Measured properties

Experiment gives Al (film, intraband Drude strength, 198 K) a plasma energy of 12.8 eV.